{"formula": "GdCo1.8Al0.2 (Fd-3m, C15)", "source": "lab-measured", "saturation moment per atom [μB]": 1.9}
{"formula": "CrTe (0 K)", "source": "lab-measured", "saturation moment per atom [μB]": 1.2}
{"formula": "Li(Fe0.9Al0.1)5O8 (absolute saturation, 0 K)", "source": "lab-measured", "saturation moment per atom [μB]": 0.28}
{"formula": "Ni0.5Zn0.5Fe2O4 (spinel)", "source": "lab-measured", "saturation moment per atom [μB]": 0.74}